| formula | zone-centre LO phonon [cm⁻¹], measured |
|---|---|
| NaI (Fm-3m, rock-salt) | 170 |
| CuCl (F-43m, zincblende) | 198 |
| In0.38Ga0.62As (F-43m, film, zincblende, GaAs-type mode, 298 K) | 282 |
| ZnS0.816Se0.184 (upper of two LO modes) | 346 |
| AlAs (F-43m, zincblende, 300 K) | 404 |
| InSb (F-43m, zincblende, 300 K) | 190 |
| LiF (Fm-3m, NaCl type) | 659 |
| AlAs (F-43m, zincblende, 298 K) | 403 |